- Al2SiO4F2 (topaz): Vickers hardness (measured) 1427 kgf/mm²